- Al (Fm-3m, fcc, extrapolated to 0 K, 0 K): elastic constant C11 (measured) 114.3 GPa
- CaF2 (293 K): elastic constant C11 (measured) 164.4 GPa
- SnTe (Fm-3m, NaCl structure, 298 K): elastic constant C11 (measured) 109.3 GPa
- Si (pure, 298 K): elastic constant C11 (measured) 165.64 GPa
- NiO (bunsenite, 298 K): elastic constant C11 (measured) 344.6 GPa
- NaNO2: elastic constant C11 (measured) 30.6 GPa
- Ta (100 K): elastic constant C11 (measured) 266.38 GPa
- TiO2 (tetragonal 4/mmm): elastic constant C11 (measured) 273 GPa
- InAs (F-43m, cubic ZnS structure): elastic constant C11 (measured) 83.3 GPa
- CsCl (300 K): elastic constant C11 (measured) 36.706 GPa
- Si (Fd-3m, diamond): elastic constant C11 (measured) 168 GPa
- Li2GeO3 (orthorhombic, 293 K): elastic constant C11 (measured) 130 GPa
- Nb3Sn (24.5 at.% Sn, 35 K): elastic constant C11 (measured) 167.9 GPa
- Co (P63/mmc, hcp, adiabatic, 298 K): elastic constant C11 (measured) 307.1 GPa
- SiO2 (α-quartz, 373 K): elastic constant C11 (measured) 87.3 GPa
- U: elastic constant C11 (measured) 215 GPa
- Ta (298 K): elastic constant C11 (measured) 262 GPa
- Mg2Si (adiabatic, 298 K): elastic constant C11 (measured) 121 GPa
- KF (140 K): elastic constant C11 (measured) 71.05 GPa
- Y3Fe2.66Ga2.34O12 (Ia-3d, garnet, 300 K): elastic constant C11 (measured) 284.7 GPa
- Ti: elastic constant C11 (measured) 162 GPa
- PbS (Fm-3m, galena, 298 K): elastic constant C11 (measured) 124 GPa
- SiC (α, 298 K): elastic constant C11 (measured) 500 GPa
- Sn (tetragonal, adiabatic, 288 K): elastic constant C11 (measured) 75.3 GPa